ThIrSi
Gap: 0 eV

CaIrSi3
Gap: 0 eV